Measured properties

| composition | formation enthalpy [kJ/mol], lab-measured |
|---|---|
| HgS (red, 298 K) | -54 |